Measured properties

Q: What reflectance has been measured for MgO (at 22200 nm, reststrahlen peak maximum, 298 K)?
A: 82 %.

Task: give the experimental result for FeAsS (arsenopyrite, visible light).
Answer: reflectance 53 %

Q: What reflectance has been measured for InP ((100) face, at 244.5 nm, undoped, derived from ellipsometric optical constants at 5.07 eV)?
A: 62.1 %.

Task: give the experimental result for InAs (at 413.3 nm).
Answer: reflectance 41 %

Q: What reflectance has been measured for Bi7Te3 (R-3m, at 580 nm, hedleyite, R2 of anisotropic polished section, natural mineral)?
A: 67.2 %.

Task: give the experimental result for Ir (film, at 220 nm, opaque film evaporated on glass at 573 K, 298 K).
Answer: reflectance 58.3 %

Task: give the experimental result for Ag (film, at 500 nm, evaporated).
Answer: reflectance 97.7 %

Q: What reflectance has been measured for NaFeS2(H2O)2 (C2/c, at 440 nm, erdite, R2, maximum of bireflectance)?
A: 15.3 %.

Q: What reflectance has been measured for InSb (at 619.9 nm, calculated from measured n and k)?
A: 44.3 %.

Task: give the experimental result for Ag3CuS2 (I41/amd, at 400 nm, jalpaite, R2, higher of two polarised values).
Answer: reflectance 35.6 %

Task: give the experimental result for Hg3S2Cl2 (I213, at 470 nm, corderoite).
Answer: reflectance 16.7 %

Q: What reflectance has been measured for Fe (at 589 nm, α)?
A: 56 %.

Q: What reflectance has been measured for TiO2 (at 589 nm, rutile, maximum over orientations, anisotropic)?
A: 23.6 %.

Q: What reflectance has been measured for Ag4SeS (at 590 nm, aguilarite, orthorhombic, read from measured dispersion curve)?
A: 33.5 %.

Task: give the experimental result for NiAs (at 580 nm, nickeline, R2, polarised maximum).
Answer: reflectance 56 %

Q: What reflectance has been measured for Ag3Sb (Pmm2, at 400 nm, dyscrasite, R2, maximum for polarised light)?
A: 57.7 %.

Task: give the experimental result for Ta (Im-3m, at 650 nm, bcc, 298 K).
Answer: reflectance 46 %

Task: give the experimental result for TlBr (at 50000 nm, polished surface).
Answer: reflectance 8 %

Task: give the experimental result for Zn (at 12000 nm, polished surface).
Answer: reflectance 98 %

Task: give the experimental result for NiAs (niccolite, green light, in the basal plane).
Answer: reflectance 48.9 %

Q: What reflectance has been measured for Ge (amorphous, at 500 nm, mainly polished surfaces, 298 K)?
A: 47 %.

Task: give the experimental result for K2Cu3FeS4 (at 700 nm, murunskite, tetragonal).
Answer: reflectance 25.4 %

Task: give the experimental result for TaSi2 (film, at 644 nm, 298 K).
Answer: reflectance 33 %

Q: What reflectance has been measured for NiTe2 (P-3m1, at 640 nm, melonite, R1 of bireflectance pair, polished section)?
A: 64.6 %.